NaMnF3 (perovskite, single-formula perovskite pseudocell) by measurement -> unit cell a = 3.997 Å, b = 3.992 Å, c = 3.997 Å
Si (Fd-3m, diamond) by measurement -> unit cell a = 5.433 Å
NdOI (P4/nmm, powder, PbFCl type) by measurement -> unit cell c = 9.197 Å
Mn2O3 (R-3c, corundum) by measurement -> unit cell a = 5.04 Å, c = 14.12 Å
RbH3(SeO3)2 (phase I, orthorhombic, 298 K) by measurement -> unit cell a = 5.919 Å, b = 17.951 Å, c = 6.252 Å
Pb10(PO4)6F2 (P63/m, apatite) by measurement -> unit cell c = 7.283 Å
Tb6Co7Ga21 (Ho6Co7Ga21 type) by measurement -> unit cell a = 16.734 Å, c = 4.154 Å
Si2Te3 (hexagonal superstructure cell) by measurement -> unit cell a = 7.43 Å
Pb(OH)Cl (PbCl2 type (C23)) by measurement -> unit cell a = 7.115 Å, b = 4.022 Å, c = 9.723 Å
Y2Ir1.9Ru0.1O7 (Fd-3m, polycrystal, pyrochlore, 298 K) by measurement -> unit cell a = 10.24 Å
HoCo12B6 (R-3m, SrNi12B6 type, 298 K) by measurement -> unit cell a = 9.449 Å
RuSr2Gd1.4Ce0.6Cu2O10 (I4/mmm, polycrystal, Ru-1222, oxygen-deficient, O10-delta) by measurement -> unit cell a = 3.863 Å, c = 28.57 Å
CuScS2 (P3m1, trigonal) by measurement -> unit cell a = 3.733 Å
TaS3 (orthorhombic) by measurement -> unit cell a = 36.804 Å, b = 3.34 Å, c = 15.173 Å
Lu2CoMnO6 (double perovskite) by measurement -> unit cell a = 5.164 Å, b = 5.547 Å, c = 7.415 Å
Ba2NiAlF9 (orthorhombic Ba2ZnAlF9 type) by measurement -> unit cell a = 17.625 Å, b = 5.556 Å, c = 7.36 Å
Ba2SnSi2O7S (tetragonal) by measurement -> unit cell a = 8.591 Å
Bi2PdO4 (P4/ncc, tetragonal, Bi2CuO4 type) by measurement -> unit cell c = 5.892 Å
BaFe12O19 (powder, 298 K) by measurement -> unit cell c = 23.215 Å
BaTiO3 (tetragonal perovskite) by measurement -> unit cell a = 3.994 Å, c = 4.033 Å
Na6.39Ca3.61(SO4)6Cl1.61 (P63, apatite) by measurement -> unit cell a = 9.542 Å, c = 6.843 Å
Fe7C3 (orthorhombic) by measurement -> unit cell a = 4.54 Å, b = 6.879 Å, c = 11.942 Å
BaCeO3 (E2_1 (perovskite type)) by measurement -> unit cell a = 4.39 Å
CaBr2(H2O)6 by measurement -> unit cell c = 3.98 Å
Ca4Fe2O6(NO3)2(H2O)10 (at 35% relative humidity) by measurement -> unit cell a = 5.888 Å
La1.9Ca1.1Cu2O6 (tetragonal) by measurement -> unit cell a = 3.825 Å, c = 19.42 Å
HoP5O14 (orthorhombic III) by measurement -> unit cell a = 8.726 Å, b = 8.926 Å, c = 12.71 Å
HgBa2Ca2Cu3O8 (tetragonal 1223) by measurement -> unit cell a = 3.86 Å
U(SO4)2(H2O)4 (orthorhombic) by measurement -> unit cell a = 11.093 Å, b = 14.674 Å, c = 5.688 Å
V(PO3)3 (C form) by measurement -> unit cell a = 10.615 Å, b = 19.095 Å, c = 9.432 Å
Ag3Pb10Sb8As11S40 (barikaite) by measurement -> unit cell a = 8.519 Å
KMnBr3 (powder, NH4CdCl3 type) by measurement -> unit cell a = 9.185 Å, b = 4.026 Å, c = 15.48 Å